Reported measurements

According to lab measurements, CuSnCrSe4 (Fd-3m, polycrystal, spinel, hot-pressed, over 90% dense, 298 K) has a thermal conductivity of 2 W/(m K). In the laboratory, SiC (ceramic, 1.5-2.5% porosity, mixed alpha and beta, up to 5% free silicon, 573 K) shows a thermal conductivity of 82.6 W/(m K). According to lab measurements, Ba8.01Ga16.61Si28.93 (3.2e+21 carriers per cm³, 298 K) has a thermal conductivity of 2 W/(m K). In the laboratory, Au shows a thermal conductivity of 316.7 W/(m K). In the laboratory, Th (200 K) shows a thermal conductivity of 55 W/(m K). In the laboratory, Al2O3 (along c, 473 K) shows a thermal conductivity of 17.5 W/(m K). According to lab measurements, CaCl2(H2O)6 has a thermal conductivity of 1.08 W/(m K). In the laboratory, KF (polycrystal, pressed at 8000 atm, 83 K) shows a thermal conductivity of 23.4 W/(m K). According to lab measurements, Al2O3 (99.9% pure, 298 K) has a thermal conductivity of 38.9 W/(m K). In the laboratory, Na2HPO4(H2O)12 (305 K) shows a thermal conductivity of 0.514 W/(m K). According to lab measurements, SiO2 (quartz, in the basal plane, 873.2 K) has a thermal conductivity of 3 W/(m K). In the laboratory, La1.92Ca0.08Zr2O7 (1273 K) shows a thermal conductivity of 2.3 W/(m K).